Reported measurements

MgF2 by measurement -> breakdown field 2 MV/cm
GaAs by measurement -> breakdown field 0.65 MV/cm